Gadolinium(III) sulfide (Gd₂S₃) possesses a band gap of about 2.55 eV. LaOCuS is characterized by a band gap of around 3.1 eV.